Values from experiment

CdBr2 by measurement -> melting point 841.15 K